Values from experiment

composition & method & reflectance [%] \\
\hline
FeSb2S4 (berthierite, white light (3050 K source), relative to pyrite 54.5%, mean over orientations, 298 K) & experiment & 35 \\
Pd (polycrystal, at 1000 nm, fcc, polished, approximate, read from a curve) & experiment & 78 \\